Laboratory data

- Ca9.45Ag0.55(PO4)6(OH)1.45 (P63/m, apatite): unit cell (lab-measured) a = 9.443 Å, c = 6.917 Å
- PuNi2 (Fd-3m, Cu2Mg type, Ni-rich limit): unit cell (lab-measured) a = 7.115 Å
- K0.3WO3 (P63/mcm, hexagonal tungsten bronze): unit cell (lab-measured) a = 7.385 Å, c = 7.513 Å
- AmVO3 (GdVO3 type, orthorhombic): unit cell (lab-measured) a = 5.45 Å, c = 7.76 Å
- CaCr0.5Mo0.5O3 (orthorhombic perovskite): unit cell (lab-measured) a = 5.49 Å, b = 7.7 Å, c = 5.36 Å
- CeNi5 (P6/mmm, CaCu5 type): unit cell (lab-measured) a = 4.878 Å, c = 4.006 Å
- FeCl3(H2O)6 (hydromolysite): unit cell (lab-measured) a = 11.834 Å, b = 7.029 Å, c = 5.952 Å
- YBa3B9O18 (P63/m): unit cell (lab-measured) a = 7.176 Å, c = 16.966 Å
- Na3Li3V2F12 (Ia-3d, powder, garnet): unit cell (lab-measured) a = 12.409 Å
- K3P11 (crystalline, oP56, 293 K): unit cell (lab-measured) a = 10.315 Å, b = 13.94 Å, c = 10.45 Å
- Fe0.32NbS2 (P6322): unit cell (lab-measured) a = 5.76 Å, c = 12.13 Å
- Ne (Fm-3m, fcc): unit cell (lab-measured) a = 4.43 Å
- KClO3 (monoclinic): unit cell (lab-measured) a = 4.65 Å, b = 5.59 Å, c = 7.09 Å
- Ag2SO4(NH3)4 (H4_17 type): unit cell (lab-measured) a = 8.45 Å, c = 6.36 Å
- Y3Ga5O12 (Ia-3d, garnet): unit cell (lab-measured) a = 12.29 Å
- Li3Pb (Fm-3m, β-Li3Bi type): unit cell (lab-measured) a = 6.687 Å